{"formula": "NiFe2O4 (spinel, 0 K)", "source": "measured", "saturation magnetisation [T]": 0.377}
{"formula": "Y3Fe5O12 (Ia-3d, film, garnet, pure film, approximate value)", "source": "measured", "saturation magnetisation [T]": 0.175}
{"formula": "BaFe12O19 (298 K)", "source": "measured", "saturation magnetisation [T]": 0.47}
{"formula": "Fe (ingot iron, annealed)", "source": "measured", "saturation magnetisation [T]": 2.14}
{"formula": "Co0.7Zn0.3Fe2O4 (Fd-3m, polycrystal, spinel, 223 K)", "source": "measured", "saturation magnetisation [T]": 0.704}
{"formula": "Ni50.4Mn27.9Ga21.7 (10M martensite)", "source": "measured", "saturation magnetisation [T]": 0.623}
{"formula": "Co (P63/mmc, hcp, extrapolated to 0 K, 0 K)", "source": "measured", "saturation magnetisation [T]": 1.778}
{"formula": "Fe0.9235Si0.0765 (4 wt% Si)", "source": "measured", "saturation magnetisation [T]": 1.97}
{"formula": "(Ni0.8Fe0.2)0.975Dy0.025 (film, 30 nm sputtered film on glass, Ta cap)", "source": "measured", "saturation magnetisation [T]": 0.861}
{"formula": "Co (4.2 K)", "source": "measured", "saturation magnetisation [T]": 1.834}
{"formula": "MnAs (approximate, 0 K)", "source": "measured", "saturation magnetisation [T]": 1.1}
{"formula": "MgFe2O4 (Fd-3m, spinel, partly inverse, about 10% Mg tetrahedral, 300 K)", "source": "measured", "saturation magnetisation [T]": 0.15}